The conduction band of CdFe2O4 lies approximately 2.3 eV above its valence band. The accepted value for the band gap of FeAs2 is around 0.2 eV.